{"formula": "HgS (at 633 nm, trigonal (32), r41, clamped)", "source": "experimental", "Pockels coefficient [pm/V]": 1.4}
{"formula": "Ca2Nb2O7 (at 633 nm, r32, clamped, near 60 MHz)", "source": "experimental", "Pockels coefficient [pm/V]": 6.4}
{"formula": "KNbO3 (at 633 nm, r42, unclamped)", "source": "experimental", "Pockels coefficient [pm/V]": 380}
{"formula": "LiKSO4 (at 546 nm, rc (effective), unclamped)", "source": "experimental", "Pockels coefficient [pm/V]": 1.6}
{"formula": "Pb0.92La0.08(Zr0.65Ti0.35)0.98O3 (film, r33, (111)-oriented film on SrTiO3)", "source": "experimental", "Pockels coefficient [pm/V]": 90}
{"formula": "GaAs", "source": "experimental", "Pockels coefficient [pm/V]": 1.5}
{"formula": "LiNbO3 (at 633 nm, r22, high frequency (clamped))", "source": "experimental", "Pockels coefficient [pm/V]": 3.4}
{"formula": "Ba2NaNb5O15 (at 632.8 nm, r13, unclamped)", "source": "experimental", "Pockels coefficient [pm/V]": 18.3}
{"formula": "ZnS (zincblende, r41, unclamped)", "source": "experimental", "Pockels coefficient [pm/V]": 1.5}
{"formula": "LiTaO3 (at 633 nm, trigonal, r22)", "source": "experimental", "Pockels coefficient [pm/V]": 0.5}
{"formula": "GaAs (F-43m, at 900 nm, zincblende, r41, unclamped)", "source": "experimental", "Pockels coefficient [pm/V]": 1.1}
{"formula": "ZnGeP2 (at 5000 nm, r41, unclamped)", "source": "experimental", "Pockels coefficient [pm/V]": 1.8}